According to lab measurements, LiNdGeO4 has a unit cell of a = 5.096 Å, b = 11.923 Å, c = 5.399 Å. In the laboratory, Mg(OH)2 (P-3m1, C6 type) shows a unit cell of a = 3.14 Å, c = 4.76 Å. In the laboratory, Fe(NH3)6Cl2 (Fm-3m, K2PtCl6 type (J1_1)) shows a unit cell of a = 10.17 Å. In the laboratory, Ca1.99Al2.86Mn0.14Si2.99O12(OH) (zoisite, natural, 298 K) shows a unit cell of a = 16.189 Å, b = 5.562 Å, c = 10.039 Å. In the laboratory, MoPt2 (η, orthorhombic) shows a unit cell of a = 2.758 Å, b = 8.27 Å, c = 3.94 Å. In the laboratory, Sn0.75Ge0.25Te (Fm-3m, rock-salt (Fm-3m)) shows a unit cell of a = 6.216 Å. In the laboratory, FeGe2 (I4/mcm, C16) shows a unit cell of a = 5.908 Å, c = 4.957 Å. In the laboratory, ZnS (β (cubic)) shows a unit cell of a = 5.406 Å.